UN by measurement -> unit cell a = 4.89 Å
Re2P (orthorhombic) by measurement -> unit cell a = 5.54 Å, b = 2.94 Å, c = 10.04 Å